Experimental results

When SiC (6H, n-type, with Mg, 300 K) is measured, the Schottky barrier for electrons is 0.69 eV.

Researchers measured GaN (chemically cleaned, air-exposed surface, with Ti) and found that its Schottky barrier for electrons is 0.6 eV.

When GaAs (n-type, HCl:H2O cleaned, contact annealed at 350 C, with Al) is measured, the Schottky barrier for electrons is 0.88 eV.

Researchers measured GaAs ((100) face, 1e+16 carriers per cm³, n-type, wet etched surface, mean of distribution, with Au, 298 K) and found that its Schottky barrier for electrons is 0.86 eV.

When SiC (n-type, highest reported value, with Cu, 300 K) is measured, the Schottky barrier for electrons is 1.3 eV.

When SiC (P63mc, 4H, C-face, hydrogen-terminated before metallization, with Ti) is measured, the Schottky barrier for electrons is 1.3 eV.

When ZnO (nitrogen-plasma-treated surface, ideality factor 1.12, with Pt, 298 K) is measured, the Schottky barrier for electrons is 0.87 eV.

Researchers measured SiC (3C, n-type, with Au, 300 K) and found that its Schottky barrier for electrons is 1.2 eV.

When Ta2O5 (film, passive or anodic film on its parent metal, in electrolyte, with Ta) is measured, the Schottky barrier for electrons is 1.5 eV.

Researchers measured SiC (P63mc, 4H, annealed contact, effective barrier of inhomogeneous contact, with WC) and found that its Schottky barrier for electrons is 0.96 eV.

Researchers measured ZnO ((0001) face, n-type, Zn-terminated, hydrogen peroxide-treated surface, ideality factor 1.15, with Pt) and found that its Schottky barrier for electrons is 0.89 eV.

Researchers measured GaN (film, with Ni) and found that its Schottky barrier for electrons is 0.91 eV.

Researchers measured GaN (film, 5e+17 carriers per cm³, n-type, with Cu, 298 K) and found that its Schottky barrier for electrons is 1.41 eV.

Researchers measured SiC (P63mc, (0001) face, 6H, laterally homogeneous, image-force corrected, with Pd) and found that its Schottky barrier for electrons is 1.24 eV.

When ZnS (n-type, highest reported value, with Ag, 300 K) is measured, the Schottky barrier for electrons is 1.81 eV.

When GaAs (n-type, Au deposited at 77 K, with Au, 298 K) is measured, the Schottky barrier for electrons is 0.96 eV.

When SiC (F-43m, 3C, n-type, as-deposited contact, with Au) is measured, the Schottky barrier for electrons is 0.78 eV.

Researchers measured Si (reacted at 430 C, with NiSi) and found that its Schottky barrier for electrons is 0.69 eV.

When GaAs (n-type, with Cr, 300 K) is measured, the Schottky barrier for electrons is 0.77 eV.

Researchers measured GaAs (n-type, Ti/Pt/Au contact, conventional cleaning in open air, with Ti) and found that its Schottky barrier for electrons is 0.78 eV.

Researchers measured Si ((111) face, clean cleaved surface, with Ag) and found that its Schottky barrier for electrons is 0.68 eV.

Researchers measured GaAs (n-type, highest reported value, with W, 300 K) and found that its Schottky barrier for electrons is 0.8 eV.

Researchers measured NaCl (evaporated Ag on cleaved face, from threshold wavelength only, with Ag) and found that its Schottky barrier for electrons is 4.3 eV.

When SiC (6H, n-type, nonirradiated, Pt-Ir alloy-coated AFM tip contact in ambient air, assumed 50 nm2 contact area, with PtIr, 298 K) is measured, the Schottky barrier for electrons is 1.3 eV.

Researchers measured ZnO ((0001) face, remote oxygen plasma, vacuum unbroken, with Pd) and found that its Schottky barrier for electrons is 0.73 eV.

When Si (n-type, typical value, with PtSi) is measured, the Schottky barrier for electrons is 0.84 eV.

Researchers measured SiC (P63mc, 4H, C-face, hydrogen-terminated before metallization, with Au) and found that its Schottky barrier for electrons is 1.8 eV.

Researchers measured GaN (film, n-type, MOVPE epilayer, with Ti) and found that its Schottky barrier for electrons is 0.65 eV.

Researchers measured Si ((111) face, n-type, effective barrier height, with ErSi2, 298 K) and found that its Schottky barrier for electrons is 0.25 eV.

When GaAs (film, 1e+16 carriers per cm³, MOCVD-grown GaAs, metal deposited in UHV, with Au) is measured, the Schottky barrier for electrons is 0.92 eV.

When Si ((111) face, type A epitaxial interface (0° rotation), with NiSi2) is measured, the Schottky barrier for electrons is 0.65 eV.

Researchers measured CdTe (vacuum cleaved, with Ag, 300 K) and found that its Schottky barrier for electrons is 0.66 eV.